Laboratory data

(NiCl)Sr2Ta3O10 | experimental | Curie-Weiss temperature -125 K
MnO (bulk) | experimental | Curie-Weiss temperature -548 K
PrRu4P12 (Im-3, filled skutterudite) | experimental | Curie-Weiss temperature -7 K
HoB4 (P4/mbm, UB4 type, grown from Al flux) | experimental | Curie-Weiss temperature -7 K
Gd3Al2 | experimental | Curie-Weiss temperature 280 K
Sm2O3 | experimental | Curie-Weiss temperature -150 K
(Mo0.4Pd0.6)0.99Fe0.01 (fcc, 1% Fe dissolved in the alloy, Curie-Weiss fit after subtracting host susceptibility) | experimental | Curie-Weiss temperature -9 K
Ce2Sn5 (Ce2Sn5 type, for Ce) | experimental | Curie-Weiss temperature -160 K
Tm2O3 (290 to 700 K) | experimental | Curie-Weiss temperature -41.6 K
Na0.6CoO2 (Curie-Weiss fit with constant term) | experimental | Curie-Weiss temperature -142 K
Gd (polycrystalline average) | experimental | Curie-Weiss temperature 310 K
Dy2TiMnO7 (Fd-3m, pyrochlore) | experimental | Curie-Weiss temperature 10.3 K
CuCrO2 (R-3m) | experimental | Curie-Weiss temperature -199 K
Pr0.9Co4Sb10.2Sn1.8 (Im-3, filled skutterudite) | experimental | Curie-Weiss temperature -9.7 K
Gd | experimental | Curie-Weiss temperature 302.6 K
MnAs (P63/mmc, NiAs type, from linear region above about 400 K) | experimental | Curie-Weiss temperature 285 K
NiO (NaCl type, rhombohedrally distorted) | experimental | Curie-Weiss temperature -1310 K
TmCu2Si2 | experimental | Curie-Weiss temperature -2 K
Fe2Mo3O8 (P63mc, along c) | experimental | Curie-Weiss temperature -75 K
MnTe2 (Curie-Weiss fit above 300 K) | experimental | Curie-Weiss temperature -528 K
MnO | experimental | Curie-Weiss temperature -610 K
MnBr2 | experimental | Curie-Weiss temperature -2 K
MnSe (F-43m, β, zincblende) | experimental | Curie-Weiss temperature -444 K
MnWO4 | experimental | Curie-Weiss temperature -72.6 K